Reported measurements

Q: What melting point has been measured for Sm?
A: 1075 °C.

Q: What melting point has been measured for CoAs3 (Im-3, skutterudite, incongruent, peritectic temperature)?
A: 960 °C.

Task: give the experimental result for AsCl3.
Answer: melting point -16.2 °C

Q: What melting point has been measured for Ag (pure, oxygen-free)?
A: 961.5 °C.

Task: give the experimental result for Al (on melting, in porcelain crucible, metal not fully pure).
Answer: melting point 657.1 °C

Task: give the experimental result for Li3ZrF7.
Answer: melting point 662 °C

Q: What melting point has been measured for CdCl2?
A: 570 °C.

Task: give the experimental result for PbCr2Te4 (congruent).
Answer: melting point 920 °C

Q: What melting point has been measured for LiHg?
A: 595 °C.

Task: give the experimental result for Fe.
Answer: melting point 1541 °C

Task: give the experimental result for Ba(PO3)2.
Answer: melting point 870 °C

Q: What melting point has been measured for SmBa2Cu3O7 (incongruent, peritectic decomposition, no Ag added)?
A: 1061 °C.

Task: give the experimental result for BaTi4O9.
Answer: melting point 1432 °C

Q: What melting point has been measured for B2S3 (P21/c, monoclinic, congruent)?
A: 563 °C.

Q: What melting point has been measured for HgIn2Te4 (congruent)?
A: 708 °C.

Task: give the experimental result for LiClO4 (anhydrous, without decomposition).
Answer: melting point 247 °C

Task: give the experimental result for MgO (fused magnesia grain).
Answer: melting point 2800 °C

Q: What melting point has been measured for TaBr5?
A: 272 °C.

Task: give the experimental result for CsPbF3.
Answer: melting point 725 °C

Task: give the experimental result for Mn2SiO4 (Mg2SiO4 type).
Answer: melting point 1345 °C

Q: What melting point has been measured for AgCl (cerargyrite)?
A: 457.5 °C.

Task: give the experimental result for AuCd (β, liquidus maximum).
Answer: melting point 627 °C

Task: give the experimental result for MoB2 (P6/mmm, C32).
Answer: melting point 2350 °C

Q: What melting point has been measured for MgAl2O4 (cubic)?
A: 2100 °C.